Values from experiment

## U (polycrystal, residual resistivity subtracted, 150 K)
Lab-measured results
resistivity: 14 μΩ cm

## Ti0.757Sn0.243 (polycrystal, annealed 330 h at 900 C, furnace cooled, 77.3 K)
Lab-measured results
resistivity: 29.4 μΩ cm

## Mg (298 K)
Lab-measured results
resistivity: 4.02 μΩ cm

## Au (bulk pure metal, 295 K)
Lab-measured results
resistivity: 2.2 μΩ cm

## TiN (Fm-3m, rock-salt (B1), at liquid air temperature)
Lab-measured results
resistivity: 8.13 μΩ cm

## Rb2Pt(CN)4(FHF)0.4 (conductivity along Pt chain)
Lab-measured results
resistivity: 435 μΩ cm

## MnSi (298 K)
Lab-measured results
resistivity: 200 μΩ cm

## Be (P63/mmc, cph, 293 K)
Lab-measured results
resistivity: 3.3 μΩ cm

## Au0.8294Pd0.1706 (350 K)
Lab-measured results
resistivity: 8.56 μΩ cm

## Al
Lab-measured results
resistivity: 2.43 μΩ cm

## Au (polycrystal, 500 K)
Lab-measured results
resistivity: 3.97 μΩ cm

## Sr (solid at melting point, 1042 K)
Lab-measured results
resistivity: 65.6 μΩ cm

## Lu (polycrystal, residual resistivity subtracted, 200 K)
Lab-measured results
resistivity: 36 μΩ cm

## Ag (Fm-3m, fcc, limit for highest purity, annealed, 273 K)
Lab-measured results
resistivity: 1.5 μΩ cm

## Cu (conductivity, overhead line conductor)
Lab-measured results
resistivity: 1.79 μΩ cm

## Cu (conductivity, 293 K)
Lab-measured results
resistivity: 1.79 μΩ cm

## Sb (metallic, 293 K)
Lab-measured results
resistivity: 39 μΩ cm

## Mn1.90Cu0.10Sb (P4/nmm, Mn2Sb type, tetragonal, antiferromagnetic state, at exchange inversion transition)
Lab-measured results
resistivity: 260 μΩ cm

## Al (773 K)
Lab-measured results
resistivity: 8.4 μΩ cm

## Ir (fcc)
Lab-measured results
resistivity: 4.9 μΩ cm

## TaSi2 (hexagonal)
Lab-measured results
resistivity: 38 μΩ cm

## Mo (300 K)
Lab-measured results
resistivity: 5.5058 μΩ cm

## Zn (P63/mmc, hcp, along c, 293 K)
Lab-measured results
resistivity: 6.06 μΩ cm

## Ag3Sn (Cu3Ti type (oP8))
Lab-measured results
resistivity: 12.5 μΩ cm

## Ti (293 K)
Lab-measured results
resistivity: 49 μΩ cm

## U3Si (473 K)
Lab-measured results
resistivity: 67 μΩ cm

## Nd (residual resistivity subtracted, 295 K)
Lab-measured results
resistivity: 59 μΩ cm

## WSi2 (film, approximate; cosputtered alloy, sintered at 1000 C)
Lab-measured results
resistivity: 70 μΩ cm

## Gd (273 K)
Lab-measured results
resistivity: 128 μΩ cm

## Rb (Im-3m, bcc, limit for highest purity, annealed, 273 K)
Lab-measured results
resistivity: 11.6 μΩ cm

## Sm (rhombohedral, 298 K)
Lab-measured results
resistivity: 91 μΩ cm

## LaB6 (printed as conductivity, 300 K)
Lab-measured results
resistivity: 8.62 μΩ cm